Laboratory data

InP was studied experimentally, and its heat of fusion equals 16 kcal/mol.